Measured properties

By experiment, one obtains for ScAl3C3 (P63/mmc) a unit cell of a = 3.355 Å, c = 16.776 Å.
By experiment, one obtains for ZrI3 (P63/mcm, hexagonal) a unit cell of a = 7.285 Å, c = 6.659 Å.